Laboratory data

| formula | Néel temperature [K], measured |
|---|---|
| Mn2P2O7 | 13 |